{"formula": "Fe9S10 (hexagonal pyrrhotite, loss of thermally activated vacancy-ordered ferrimagnetism)", "source": "measured", "Curie temperature [°C]": 265}
{"formula": "Fe1.5Ti0.5O3 (corundum structure, approximate value)", "source": "measured", "Curie temperature [°C]": 200}
{"formula": "Li0.5Fe2Ga0.5O4 (quenched from 1200 °C)", "source": "measured", "Curie temperature [°C]": 410}
{"formula": "Fe75P15C10 (amorphous)", "source": "measured", "Curie temperature [°C]": 320}
{"formula": "Fe (α (bcc))", "source": "measured", "Curie temperature [°C]": 770}
{"formula": "Cu2Mn1.2In0.8 (Heusler)", "source": "measured", "Curie temperature [°C]": 176}
{"formula": "MgFe2O4 (polycrystal, sensitive to heat treatment)", "source": "measured", "Curie temperature [°C]": 352}
{"formula": "Co0.93Al0.07 (Fm-3m, α (fcc))", "source": "measured", "Curie temperature [°C]": 840}
{"formula": "La0.5Ag0.5Fe12O19 (P63/mmc, magnetoplumbite)", "source": "measured", "Curie temperature [°C]": 435}
{"formula": "NiMn0.02Fe1.5Al0.5O4 (polycrystal)", "source": "measured", "Curie temperature [°C]": 375}
{"formula": "Co (αCo (fcc))", "source": "measured", "Curie temperature [°C]": 1121}
{"formula": "Li0.5Fe1.75Cr0.75O4 (spinel)", "source": "measured", "Curie temperature [°C]": 410}
{"formula": "Fe62Co19Ga19 (film, on Si(100))", "source": "measured", "Curie temperature [°C]": 600}
{"formula": "Fe5Si3 (P63/mcm, Mn5Si3 type (D8_8), approximate, metastable phase retained at room temperature)", "source": "measured", "Curie temperature [°C]": 90}
{"formula": "Fe0.4Ni0.6", "source": "measured", "Curie temperature [°C]": 560}
{"formula": "Sm2Fe17N3 (slightly nitrogen-deficient, N3-delta)", "source": "measured", "Curie temperature [°C]": 476}